Some typical values of the bandgap are 3.7 eV for InOOH and 7.4 eV for dihydrogen monoxide (H2O).